Reported measurements

Experiments find that Na2SO4 (thenardite, 298 K) has an elastic constant C66 of 23.6 GPa.
Experiment gives LiTaO3 (constant electric field, 298 K) an elastic constant C66 of 93 GPa.
Experiment gives KB5O8(H2O)4 (orthorhombic, 293 K) an elastic constant C66 of 5.7 GPa.
Experiments find that In (I4/mmm, tetragonal, In type) has an elastic constant C66 of 12 GPa.
Experiments find that MgSiO3 (R-3, ilmenite) has an elastic constant C66 of 152 GPa.
Experiments find that SiO2 (α-quartz) has an elastic constant C66 of 39.8 GPa.
Experiment gives Bi2Sr2CaCu2O8 (error above 10%, 250 K) an elastic constant C66 of 50.4 GPa.
Experiment gives SiO2 (quartz) an elastic constant C66 of 41 GPa.